## Si3N4
Measured results
Knoop hardness: 1450 kgf/mm²